Reported measurements

In the laboratory, Ti (polycrystal, β, second of two listed Arrhenius terms, for Co, 1173 to 1873 K) shows an activation energy of diffusion of 52 kcal/mol. According to lab measurements, Fe (Im-3m, α (bcc), dilute, alpha and delta ranges, 850-875 and 1410-1458 C, for P, 1123 to 1731 K) has an activation energy of diffusion of 55 kcal/mol. According to lab measurements, Sn (β, tetragonal, for Sn, in the basal plane) has an activation energy of diffusion of 23 kcal/mol. In the laboratory, Te (polycrystal, for Hg, 543 to 713 K) shows an activation energy of diffusion of 19 kcal/mol. In the laboratory, Ni0.948Co0.052 (for C, 873 to 1173 K) shows an activation energy of diffusion of 37 kcal/mol. In the laboratory, Ti0.6V0.4 (polycrystal, for U, 1173 to 1673 K) shows an activation energy of diffusion of 49 kcal/mol. In the laboratory, W (polycrystal, arc-melted, 99.51% purity, for C, 1473 to 1873 K) shows an activation energy of diffusion of 54 kcal/mol. In the laboratory, Fe (Fm-3m, γ, for Mo) shows an activation energy of diffusion of 58 kcal/mol.